composition, source, refractive index
TiO2 (polymorph), lab-measured, 2.71
ZnS, lab-measured, 2.38
"H2O (at 589 nm, ice I, hexagonal, along c, 270 K)", lab-measured, 1.3105
"BiFeO3 (film, at 635 nm)", lab-measured, 2.6
LiF (at 200 nm), lab-measured, 1.45
"SiO2 (at 589 nm, low quartz, in the basal plane)", lab-measured, 1.5442
"AlPO4 (at 589 nm, berlinite, in the basal plane)", lab-measured, 1.519
"LiB3O5 (at 253.7 nm, least principal value)", lab-measured, 1.6335
"Al2O3 (amorphous, film, at 300 nm, anodic oxide film on evaporated Al)", lab-measured, 1.65
"NaBe(CO3)(OH)(H2O)2 (P4/mcc, at 589 nm, niveolanite, along c)", lab-measured, 1.502
"Al2O3 (at 5800 nm, sapphire)", lab-measured, 1.586
"PbMoO4 (at 589 nm, wulfenite, single listed index of anisotropic mineral)", lab-measured, 2.4
"BaTiO3 (at 589 nm, middle principal value)", lab-measured, 2.4408
"K2Cd(NO2)4 (at 589 nm, greatest principal value)", lab-measured, 1.608
"CaMn2(BeSiO4)3 (at 589 nm, trimerite, least principal value)", lab-measured, 1.715
"Ta2O5 (amorphous, film, at 514.5 nm, thermally oxidised sputtered tantalum)", lab-measured, 2.2423